Experimental results

By experiment, one obtains for K2SO4 a heat of fusion of 36.8 kJ/mol.
By experiment, one obtains for HNO3(H2O) (solid) a heat of fusion of 17.51 kJ/mol.
By experiment, one obtains for LiF (1121.3 K) a heat of fusion of 27.08 kJ/mol.
Measurements on Si yield a heat of fusion of 50.3 kJ/mol.
Measurements on CrCl2 yield a heat of fusion of 45 kJ/mol.
Measurements on TaCl5 yield a heat of fusion of 34 kJ/mol.
Measurements on Na (Im-3m, bcc) yield a heat of fusion of 2.64 kJ/mol.
By experiment, one obtains for Zn (P63/mmc, hcp) a heat of fusion of 7.32 kJ/mol.